Experimental results

By experiment, one obtains for GaAs (cubic, 298 K) an elastic constant C12 of 53.4 GPa.
By experiment, one obtains for CsCl (Pm-3m, CsCl type, adiabatic, 298 K) an elastic constant C12 of 8.82 GPa.
Measurements on Ta (Im-3m, bcc, 300 K) yield an elastic constant C12 of 161.1 GPa.
Measurements on Ca0.591Na0.409Mg0.591Al0.409Si2O6 (omphacite, hydrous, about 710 ppm water) yield an elastic constant C12 of 85 GPa.
Measurements on Mg (adiabatic, 298 K) yield an elastic constant C12 of 26.24 GPa.
By experiment, one obtains for InSb (cubic, adiabatic, 298 K) an elastic constant C12 of 37 GPa.
By experiment, one obtains for KBr (293 K) an elastic constant C12 of 6.2 GPa.
By experiment, one obtains for TiO2 (tetragonal, 298 K) an elastic constant C12 of 176 GPa.
By experiment, one obtains for MgGa2O4 (spinel, 295 K) an elastic constant C12 of 148 GPa.
Measurements on Al (300 K) yield an elastic constant C12 of 57.5 GPa.
By experiment, one obtains for TiO2 (P42/mnm, rutile) an elastic constant C12 of 173.3 GPa.
By experiment, one obtains for CdGeAs2 (I-42d, chalcopyrite, 290 K) an elastic constant C12 of 59.6 GPa.
By experiment, one obtains for Y3Al5O12 (Ia-3d, garnet, 298 K) an elastic constant C12 of 110.7 GPa.
By experiment, one obtains for Pd (adiabatic, 0 K) an elastic constant C12 of 176.1 GPa.
By experiment, one obtains for GaAs (F-43m, zinc blende, 300 K) an elastic constant C12 of 53.8 GPa.
By experiment, one obtains for Mg2Pb (Fm-3m) an elastic constant C12 of 22.1 GPa.